{"formula": "MgAl2O4 (Fd-3m, spinel, 1573 K)", "source": "measured", "thermal conductivity [W/(m K)]": 5}
{"formula": "Cu (commercially pure, 673 K)", "source": "measured", "thermal conductivity [W/(m K)]": 362.9}
{"formula": "FeO (wustite, 1073 K)", "source": "measured", "thermal conductivity [W/(m K)]": 6}
{"formula": "U (high purity, 343 K)", "source": "measured", "thermal conductivity [W/(m K)]": 29.73}
{"formula": "PbS (lattice part, 300 K)", "source": "measured", "thermal conductivity [W/(m K)]": 2.52}
{"formula": "KCl (sylvite)", "source": "measured", "thermal conductivity [W/(m K)]": 6.53}
{"formula": "Mo (2200 K)", "source": "measured", "thermal conductivity [W/(m K)]": 96}
{"formula": "C (monolayer, graphene, single layer supported on SiO2/Si substrate, in the basal plane, 298 K)", "source": "measured", "thermal conductivity [W/(m K)]": 600}
{"formula": "GaN (bulk, unintentionally doped, approximate)", "source": "measured", "thermal conductivity [W/(m K)]": 290}
{"formula": "PbSe (polycrystal, total, n-type, 1% Sb doped, 300 K)", "source": "measured", "thermal conductivity [W/(m K)]": 4.54}
{"formula": "Sn (I41/amd, β, 273 K)", "source": "measured", "thermal conductivity [W/(m K)]": 62.8}
{"formula": "Zn (P63/mmc, hcp, 293 K)", "source": "measured", "thermal conductivity [W/(m K)]": 112}